Measured properties

BaS (Fm-3m, rock salt) by measurement -> unit cell a = 6.39 Å
Ca2Mg5Si8O22(OH)2 (tremolite) by measurement -> unit cell a = 9.83 Å, b = 18.05 Å, c = 5.27 Å
CuN3 (tetragonal) by measurement -> unit cell a = 8.65 Å, c = 5.59 Å
Cd3P2 (tetragonal) by measurement -> unit cell a = 8.75 Å
K0.5La0.5Bi2Ta2O9 (Aurivillius m=2, 298 K) by measurement -> unit cell a = 5.512 Å, b = 5.504 Å, c = 25.072 Å
Lu2O2SO4 (powder, orthorhombic) by measurement -> unit cell a = 4.108 Å, b = 3.961 Å, c = 12.42 Å
Mn0.5Cd0.5Cr2S4 (Fd-3m, spinel) by measurement -> unit cell a = 10.16 Å
Nb3Sb (Pm-3n, A15) by measurement -> unit cell a = 5.262 Å